## CdSb (3e+15 carriers per cm³, undoped, Czochralski-grown)
Experimental results
hole mobility: 1000 cm²/(V s)

## GaP (p-type layer, Mg-implanted 2e15 cm-2 at 150 keV, annealed 1000 C, Hall, 298 K)
Experimental results
hole mobility: 37 cm²/(V s)

## GaAs (listed as light-hole mobility, 298 K)
Experimental results
hole mobility: 400 cm²/(V s)

## Ge (low field, without impurity scattering, 300 K)
Experimental results
hole mobility: 1780 cm²/(V s)

## Ge (pure material, phonon-limited, 300 K)
Experimental results
hole mobility: 1900 cm²/(V s)

## BN (F-43m, 5e+18 carriers per cm³, zincblende, p-type, highest achieved, 298 K)
Experimental results
hole mobility: 500 cm²/(V s)

## InP (2.7e+18 carriers per cm³, p-type, Zn-doped, 300 K)
Experimental results
hole mobility: 67.3 cm²/(V s)

## AlSb (F-43m, 3e+16 carriers per cm³, zincblende, p-type, 295 K)
Experimental results
hole mobility: 330 cm²/(V s)

## Ga2O3 (C2/m, film, 1e+08 carriers per cm³, β, Zn-doped, p-type; hole density is at room temperature)
Experimental results
hole mobility: 2 cm²/(V s)

## C (Fd-3m, diamond, natural diamond)
Experimental results
hole mobility: 1600 cm²/(V s)

## Si (Fd-3m, diamond, high purity, drift, 300 K)
Experimental results
hole mobility: 500 cm²/(V s)

## GaAs (cubic, 300 K)
Experimental results
hole mobility: 400 cm²/(V s)

## GaSb (F-43m, zinc blende, intrinsic or lightly doped, 300 K)
Experimental results
hole mobility: 850 cm²/(V s)

## Si (amorphous, film, hydrogenated amorphous silicon (a-Si:H), drift, 298 K)
Experimental results
hole mobility: 0.015 cm²/(V s)

## InSb (F-43m, zinc blende, heavy holes)
Experimental results
hole mobility: 850 cm²/(V s)

## SiC (P63mc, 2.9e+15 carriers per cm³, 6H, p-type, boron-doped, before irradiation, 298 K)
Experimental results
hole mobility: 30 cm²/(V s)